Reported measurements

Q: What Néel temperature has been measured for AuMn (tetragonal)?
A: 513 K.

Q: What Néel temperature has been measured for ErAs (film, epitaxial film)?
A: 4.5 K.

Q: What Néel temperature has been measured for Sm (ordering on hexagonal sites)?
A: 106 K.

Q: What Néel temperature has been measured for GdCu2Si2?
A: 12.5 K.

Task: give the experimental result for CeAl2.
Answer: Néel temperature 3.8 K

Task: give the experimental result for NaFeGe2O6 (powder, monoclinic pyroxene, approximate, onset of incommensurate order).
Answer: Néel temperature 13 K

Q: What Néel temperature has been measured for UPt3 (very weak small-moment order)?
A: 5 K.

Q: What Néel temperature has been measured for GdBa2Cu3O6.1 (Gd ordering, nonsuperconducting)?
A: 2.27 K.

Q: What Néel temperature has been measured for FePS3?
A: 116 K.

Task: give the experimental result for NpC0.91 (Fm-3m, powder, NaCl type, approximate).
Answer: Néel temperature 280 K

Q: What Néel temperature has been measured for CrSe?
A: 300 K.

Q: What Néel temperature has been measured for Tb0.3Y0.7Ag (cubic, approximate, finite magnetic correlation range)?
A: 36 K.